Measured properties

## Ir45Ta55 (amorphous)
Experimental results
Vickers hardness: 11 GPa

## MgO (100 gm load, approximate average over grain sizes, 298 K)
Experimental results
Vickers hardness: 9.5 GPa

## Si3N4
Experimental results
Vickers hardness: 17 GPa

## (MgO)(Al2O3)1.06 (Fd-3m, ceramic, spinel, undoped, 102 nm grains, density 3.49 g/cm3, not fully dense)
Experimental results
Vickers hardness: 14 GPa

## Cr (bcc, Meyer hardness, 1.08 HV, load about 2 N)
Experimental results
Vickers hardness: 1.4 GPa

## MgAl2O4 (Fd-3m, ceramic, spinel, 95.8% dense, 0.67 um grains, two-step sintered)
Experimental results
Vickers hardness: 11 GPa

## Al2O3 (R-3c, sapphire)
Experimental results
Vickers hardness: 22 GPa

## C (diamond)
Experimental results
Vickers hardness: 90 GPa

## Al2O3 (corundum)
Experimental results
Vickers hardness: 20 GPa

## Ti (polycrystal, commercial-purity grade 2, coarse-grained)
Experimental results
Vickers hardness: 1.8 GPa

## Cu3Al2
Experimental results
Vickers hardness: 5.6 GPa

## NbAl3 (polycrystal, nanocrystalline, maximum at 55 nm grain size, 300 K)
Experimental results
Vickers hardness: 12 GPa

## (ZrO2)0.97(Y2O3)0.01(Nd2O3)0.02 (ceramic, tetragonal, coated starting powder)
Experimental results
Vickers hardness: 11 GPa

## MgAl2O4 (Fd-3m, ceramic, spinel, HV10, transparent submicrometre-grained ceramic)
Experimental results
Vickers hardness: 14 GPa

## VN
Experimental results
Vickers hardness: 15 GPa

## K2SO4
Experimental results
Vickers hardness: 1.5 GPa

## Bi0.5Sb1.5Te3 (zone melted, textured, along zone-melting direction)
Experimental results
Vickers hardness: 0.26 GPa

## NaF (Fm-3m, NaCl structure, 298 K)
Experimental results
Vickers hardness: 0.63 GPa

## Ti5Si3
Experimental results
Vickers hardness: 9.7 GPa

## Ti (polycrystal, isostatically pressed and sintered powder, 95-98% dense, 298 K)
Experimental results
Vickers hardness: 2.9 GPa

## TiN (ceramic, grain size 30-40 nm, load 0.3 N)
Experimental results
Vickers hardness: 29 GPa

## Ti4AlN2.9 (polycrystal, 413 MAX phase, 100 N load, 20 um grains)
Experimental results
Vickers hardness: 2.5 GPa

## Si
Experimental results
Vickers hardness: 9 GPa

## CuAl (η, load-independent, from 0.5-49 N load series)
Experimental results
Vickers hardness: 6.2 GPa